[measured] ZnSb (298 K): heat capacity = 52.05 J/(mol K)
[measured] ZrSiO4 (I41/amd, zircon): heat capacity = 101 J/(mol K)
[measured] W (bcc, 293 K): heat capacity = 24.27 J/(mol K)
[measured] CaSiO3 (α, 298 K): heat capacity = 85.2 J/(mol K)
[measured] P4O10 (Fdd2, orthorhombic, 298 K): heat capacity = 204.8 J/(mol K)
[measured] SiC (293 K): heat capacity = 26.2 J/(mol K)
[measured] Cu (historical Dulong-Petit data): heat capacity = 25.2 J/(mol K)
[measured] KAlO2 (300 K): heat capacity = 76.12 J/(mol K)